Laboratory data

| compound | unit cell, lab-measured |
|---|---|
| WBe12 (I4/mmm, ThMn12 type) | a = 7.22 Å, c = 4.224 Å |
| Ta0.49Re0.51 (Im-3m, bcc, solid solution quenched from 1200 C) | a = 3.16 Å |
| TiS2 (powder, composition Ti1.002S2, trigonal cell) | a = 3.407 Å, c = 5.695 Å |
| Ni2SiO4 (Fd-3m, spinel, high-pressure form) | a = 8.02 Å |
| NH4H2AsO4 (tetragonal, paraelectric, 216 K) | a = 7.679 Å, c = 7.715 Å |
| Br2 (solid) | a = 4.49 Å, b = 6.68 Å, c = 8.74 Å |
| CaCO3 (R-3c, calcite) | a = 4.994 Å, c = 17.08 Å |
| Fe3O4 (orthorhombic, Imcm, 78 K) | a = 5.945 Å, c = 5.912 Å |
| PuNi2 (Fd-3m, MgCu2 type) | a = 7.15 Å |
| LiZn0.5Ge1.5O4 (spinel) | a = 8.19 Å |
| EuFe4P12 (Im-3, filled skutterudite) | a = 7.806 Å |
| Cu2CdSnTe4 (I-42m, stannite, 300 K) | a = 6.198 Å, c = 12.256 Å |
| Sm0.5Ca0.5Mn0.95Co0.05O3 (powder, orthorhombic perovskite, 298 K) | a = 5.423 Å, b = 7.568 Å, c = 5.365 Å |
| CuEr3SiS7 (hexagonal) | c = 5.652 Å |
| BaNd2S4 (I-43d, Th3P4 type) | a = 8.793 Å |
| ZnRb(PO3)3 (R3, rhombohedral) | a = 10.243 Å, c = 7.128 Å |
| AlN (hexagonal, 1073 K) | a = 3.124 Å, c = 4.996 Å |
| K2CeF6 (P-62m, hexagonal) | a = 6.52 Å, c = 3.71 Å |
| Cs2Si2Te6 (monoclinic) | a = 8.285 Å, b = 13.935 Å, c = 13.404 Å |
| Lu2S3 (Al2O3 type) | a = 6.73 Å, c = 18.21 Å |
| Sr4.02Ca5.84Bi0.14Cu15.84O29 ((M2Cu2O3)5(CuO2)7 type) | a = 11.346 Å, b = 12.809 Å, c = 19.52 Å |
| Ni3P (I-4, Ni3P type) | a = 8.956 Å |
| CaBe2P2O8 (hurlbutite) | a = 8.306 Å, b = 8.79 Å, c = 7.804 Å |
| Ga3Tb5 (I4/mcm, Cr5B3 type) | a = 7.681 Å, c = 14.108 Å |